Reported measurements

In the laboratory, Be2B (Fm-3m, CaF2 type) shows a unit cell of a = 4.67 Å.
In the laboratory, SnMn2Te4 (orthorhombic) shows a unit cell of a = 14.02 Å.
According to lab measurements, Cu65Ni15Ge20 (P4132, β-Mn type) has a unit cell of a = 6.272 Å.
According to lab measurements, Cr0.19Mo0.81O2 (P42/mnm, SnO2 type) has a unit cell of a = 4.76 Å, c = 2.848 Å.
According to lab measurements, UOSe (P4/nmm, PbFCl type) has a unit cell of a = 3.901 Å.
In the laboratory, Sb2Se3 (powder, orthorhombic) shows a unit cell of b = 11.751 Å, c = 3.972 Å.
In the laboratory, NH4NO3 (IV) shows a unit cell of a = 5.751 Å.
According to lab measurements, CuLa3SiS7 (hexagonal) has a unit cell of a = 10.28 Å.